Experimental results

ZnSb (1e+19 carriers per cm³, Cu-doped, p-type, along c, Hall) | lab-measured | hole mobility 510 cm²/(V s)